Measured properties

Gd0.6Dy0.4Co5 | measured | Curie temperature 1000 K